Au (approximate value) was studied experimentally, and its work function equals 5.4 eV. As measured, Ag (Fm-3m, (111) face, fcc) is found to have a work function of 4.75 eV.